Measured properties

- TiSi2 (C54): unit cell (measured) a = 8.267 Å, b = 4.8 Å, c = 8.55 Å
- Fe0.910O (Fm-3m, wüstite, rocksalt type): unit cell (measured) a = 4.282 Å